Experimental results

Li2SO4(H2O) (y-cut, thickness expander mode) by measurement -> piezoelectric coefficient d22 16 pC/N
LiNbO3 (298 K) by measurement -> piezoelectric coefficient d22 20.1 pC/N
Li2SO4(H2O) (298 K) by measurement -> piezoelectric coefficient d22 15 pC/N
Li2SO4(H2O) (monoclinic) by measurement -> piezoelectric coefficient d22 18.3 pC/N
Li2SO4(H2O) by measurement -> piezoelectric coefficient d22 -15 pC/N
LiNbO3 by measurement -> piezoelectric coefficient d22 20.95 pC/N
LiTaO3 by measurement -> piezoelectric coefficient d22 8.5 pC/N
Li2SO4(H2O) (monoclinic, class 2, 298 K) by measurement -> piezoelectric coefficient d22 18.3 pC/N
Ag3AsS3 (proustite) by measurement -> piezoelectric coefficient d22 12.1 pC/N